Measured properties

## Re (hcp, along c, 1600 K)
Lab-measured results
thermal conductivity: 66.1 W/(m K)

## NbC (ceramic, hot-pressed or sintered, 298 K)
Lab-measured results
thermal conductivity: 14.2 W/(m K)